Reported measurements

Task: give the experimental result for PtAs2 (sperrylite, natural mineral, specific gravity).
Answer: density 10.58 g/cm³

Q: What density has been measured for CdTe (cubic, 77 K)?
A: 5.86 g/cm³.

Q: What density has been measured for Mg1.8Fe0.2SiO4 (olivine, gem peridot, about 10% Fe, approximate specific gravity)?
A: 3.34 g/cm³.

Task: give the experimental result for Ni16Pd64P20 (amorphous).
Answer: density 10.08 g/cm³

Task: give the experimental result for Al2SiO5 (sillimanite, printed as specific gravity of mineral).
Answer: density 3.2 g/cm³

Q: What density has been measured for YCl3?
A: 2.67 g/cm³.

Q: What density has been measured for CaFeSi2O6 (C2/c, hedenbergite)?
A: 3.65 g/cm³.

Q: What density has been measured for FeBr2 (hexagonal)?
A: 4.64 g/cm³.

Q: What density has been measured for Mg1.8544Fe0.1456SiO4 (olivine)?
A: 3.31 g/cm³.

Task: give the experimental result for Pb4FeSb6S14 (P21/c, jamesonite).
Answer: density 5.63 g/cm³

Task: give the experimental result for SnCl4(NOCl)2.
Answer: density 2.6 g/cm³

Task: give the experimental result for LiAlSiO4 (R-3, eucryptite).
Answer: density 2.661 g/cm³